Values from experiment

Measurements on Cu (polycrystal, annealed, 99.95% electrolytic tough pitch, 293 K) yield a thermal conductivity of 399 W/(m K).

Measurements on Cu (commercial-purity copper CA110) yield a thermal conductivity of 391 W/(m K).

Measurements on Ag (100 K) yield a thermal conductivity of 475 W/(m K).

Measurements on Bi2Te3 (polycrystal, total, ball-milled and hot-pressed, nanostructured, 330 K) yield a thermal conductivity of 1.2 W/(m K).

Measurements on SiC (F-43m, β, CVD, 298 K) yield a thermal conductivity of 67 W/(m K).

Measurements on YB66 (Fm-3c, 100 K) yield a thermal conductivity of 2 W/(m K).

Measurements on TiC yield a thermal conductivity of 29 W/(m K).

Measurements on Al2O3 (ceramic, sintered, 77 K) yield a thermal conductivity of 157 W/(m K).

Measurements on Cu5Sn2Te7 (C2/m, 1.4e+21 carriers per cm³, 300 K) yield a thermal conductivity of 15 W/(m K).

By experiment, one obtains for ZrN (cubic, 293 K) a thermal conductivity of 19 W/(m K).

By experiment, one obtains for Al (298 K) a thermal conductivity of 235 W/(m K).

By experiment, one obtains for W (polycrystal, forged or extruded, 2478 K) a thermal conductivity of 104 W/(m K).

By experiment, one obtains for Cu (polycrystal, oxygen-free copper, 99.9% Cu, 0.003% P) a thermal conductivity of 385 W/(m K).

By experiment, one obtains for Ag (high purity, 293 K) a thermal conductivity of 429 W/(m K).

By experiment, one obtains for C (Fd-3m, diamond, type IIa, 200 K) a thermal conductivity of 4300 W/(m K).

Measurements on Bi2Te2.7Se0.3 (polycrystal, n-type, as-pressed fine-grained, perpendicular to press direction) yield a thermal conductivity of 1.1 W/(m K).